InAs (conduction band minimum at k=0) was studied experimentally, and its electron mass equals 0.022 m_e. Ge (L1 valley, extrapolated to band edge, longitudinal, 20 K) was studied experimentally, and its electron mass equals 1.5 m_e. As measured, CuBr (cubic) is found to have an electron mass of 0.23 m_e. InSb (4.6e+13 carriers per cm³, 4.2 K) was studied experimentally, and its electron mass equals 0.014 m_e. GaP (n-type, cyclotron mass, B along [100]) was studied experimentally, and its electron mass equals 0.25 m_e. As measured, RbCl (polaron mass) is found to have an electron mass of 1 m_e. As measured, InAs (298 K) is found to have an electron mass of 0.023 m_e. InSb (at Γ) was studied experimentally, and its electron mass equals 0.014 m_e. As measured, Ge (Fd-3m, diamond, transverse) is found to have an electron mass of 0.082 m_e. As measured, Bi2Se3 (6.3e+17 carriers per cm³, rhombohedral, low doping, almost isotropic) is found to have an electron mass of 0.14 m_e. As measured, PbSe (Fm-3m, NaCl structure, L-point valley, band-edge mass, transverse) is found to have an electron mass of 0.037 m_e. As measured, Ag2S (Im-3m, β) is found to have an electron mass of 0.24 m_e.